Values from experiment

composition & method & activation energy of ionic conduction [eV] \\
\hline
Ba0.5La0.5F2.5 (fluorite, for F) & experiment & 0.56 \\
(Mg0.1Hf0.9)1.0526Nb(PO4)3 (for Mg) & experiment & 0.66 \\
Na3Zr2Si2PO12 (for Na) & experiment & 0.29 \\
AgCl (498 to 673 K) & experiment & 0.93 \\
(ZrO2)0.92(Y2O3)0.08 (ceramic, total grain plus grain-boundary conductivity, from ln(sigma T), fast-fired at 1450 C, for O) & experiment & 0.92 \\
HgI2 (polycrystal, α, 400 to 423 K) & experiment & 0.43 \\
KCl (one of two parallel contributions, 843 to 1023 K) & experiment & 1.66 \\
LiVPO4F (tavorite, for Li) & experiment & 0.75 \\
PbBr2 (473 to 573 K) & experiment & 0.55 \\
HTiNbO5 (for H) & experiment & 0.14 \\
Zr0.85Ca0.15O1.85 (Fm-3m, polycrystal, fluorite, from fit of sigma, not sigma T; independent of oxygen pressure, for O, 1000 to 2025 K) & experiment & 1.26 \\
RbAg4I5 (approximate ionic migration energy, for Ag) & experiment & 0.09 \\
NaPS3 (amorphous, glass, dc conductivity, for Na) & experiment & 0.54 \\
Na4Al22O35 (P63/mmc, β-alumina, excess Na2O introduced at 750 C, for Na) & experiment & 0.3 \\
Al2O3 (R-3c, α (corundum), in the basal plane) & experiment & 4.39 \\
PbBr2 (low-temperature range) & experiment & 0.36 \\
Ag2Se (polycrystal, α, ionic part, from conductivity times T, for Ag, 403 to 573 K) & experiment & 0.1 \\
La0.91Ca0.09F2.91 (ceramic, LaF3 type solid solution, for F, 432 to 719 K) & experiment & 0.46 \\
LiI (polycrystal, for Li, 298 to 423 K) & experiment & 0.36 \\
Na3.1Zr1.95Mg0.05Si2PO12 (for Na) & experiment & 0.25 \\
La0.7Tb0.3NbO4 (I41/a, ceramic, tetragonal scheelite, total conductivity (grain plus grain boundary), wet air, above 500 C, from ln(sigma T), for H) & experiment & 0.69 \\
Na3Zr2Si2PO12 (for Na) & experiment & 0.2 \\
La10Si5.2Fe0.8O26.6 (P63/m, apatite, for O, 873 to 1073 K) & experiment & 0.74 \\
KI (Fm-3m, NaCl structure, 493 to 673 K) & experiment & 0.85 \\